Reported measurements

By experiment, one obtains for PbTiO3 (tetragonal) a unit cell of a = 3.9 Å, c = 4.15 Å.
By experiment, one obtains for AgPbSbS3 (cubic) a unit cell of a = 5.79 Å.
By experiment, one obtains for Ru2Sc1.2 (P63/mmc, C14) a unit cell of a = 5.12 Å, c = 8.54 Å.
Measurements on SmTe (Fm-3m, powder, NaCl type, 300 K) yield a unit cell of a = 6.59 Å.